Experimental results

Measurements on Al2O3 (ceramic, 99.5% alumina, >99% dense, microwave-annealed 1400 C, 30 mm tile) yield a Young's modulus of 375 GPa.
Measurements on Nb (Im-3m, polycrystal, bcc, recrystallised sheet, 298 K) yield a Young's modulus of 122 GPa.